Experiment gives RbI a spin-orbit splitting of the valence band of 1.2 eV. Experiment gives HgTe a spin-orbit splitting of the valence band of 0.99 eV. Experiment gives CdSiAs2 (300 K) a spin-orbit splitting of the valence band of 0.29 eV. Experiments find that InSb has a spin-orbit splitting of the valence band of 0.8 eV. Experiments find that CdTe (F-43m, zincblende) has a spin-orbit splitting of the valence band of 1 eV.